Experiments find that Cu2MnSnS4 (I-42m, stannite, 300 K) has a unit cell of a = 5.49 Å, c = 10.72 Å.

Experiment gives RbMnF3 (perovskite, cubic or pseudocubic cell) a unit cell of a = 4.25 Å.

Experiment gives LaCuO3 (P4/m, powder, tetragonal perovskite, nominal LaCuO3-δ, δ between 0 and 0.2) a unit cell of a = 3.819 Å, c = 3.973 Å.

Experiments find that KY(NH2)4 has a unit cell of a = 7.199 Å, b = 16.692 Å, c = 5.989 Å.

Experiments find that Mg2V2O7 (triclinic) has a unit cell of a = 13.767 Å, b = 5.414 Å, c = 4.912 Å.

Experiment gives Ba(Ho0.5Ta0.5)O3 ((NH4)3FeF6 type ordered perovskite) a unit cell of a = 8.442 Å.

Experiments find that AgBiSe2 (Fm-3m, disordered NaCl type, 573 K) has a unit cell of a = 5.887 Å.

Experiment gives NaI a unit cell of a = 6.5 Å.